Measured properties

compound, source, resistivity [μΩ cm]
Cu0.893Ni0.107 (300 K), lab-measured, 14
Al (293 K), lab-measured, 2.7
Al, lab-measured, 2.8
"NbC0.92 (cubic, 298 K)", lab-measured, 77
"Zn (in the basal plane, 298 K)", lab-measured, 5.9
"Sb (ideal, residual resistivity subtracted, 295 K)", lab-measured, 41
"Al (high purity, 298 K)", lab-measured, 2.7
"NiSi2 (film, thin film formed by metal-polysilicon reaction, 298 K)", lab-measured, 50
TiSi2, lab-measured, 13
"Ba (ideal, residual resistivity subtracted, 273 K)", lab-measured, 36
"W (pure, annealed, 293 K)", lab-measured, 5.5
"Cu0.735Ni0.265 (25 wt% Ni, 293 K)", lab-measured, 32
Mo0.946Re0.054 (1773 K), lab-measured, 64
Ni3Al (298 K), lab-measured, 38
Ta4.5Si (293 K), lab-measured, 174
Pd2Si (high-purity bulk), lab-measured, 30
"Pt0.8987Ir0.1013 (polycrystal, annealed)", lab-measured, 24
Co (973 K), lab-measured, 49
Cu0.8536Zn0.1464 (293 K), lab-measured, 4.5
"Pt (purity above 99.99%, 293 K)", lab-measured, 11
"Pd0.972H0.028 (α, electrical conductivity, in H2 at 1 atm, 455 K)", lab-measured, 18
"Cu2GeTe3 (conductivity, metallic compound, 298 K)", lab-measured, 714
Pt (1600 K), lab-measured, 50
"Ag (given as conductivity, 298 K)", lab-measured, 1.6